Experimental results

| composition | zone-centre TO phonon [cm⁻¹], measured |
|---|---|
| CdTe | 144.7 |